Reported measurements

CaTiSiO5 (at 589 nm, sphene, greatest principal value) | measured | refractive index 2.034
Fe3(OH)2(PO4)2(H2O)4 (at 589 nm, whitmoreite, least principal value) | measured | refractive index 1.676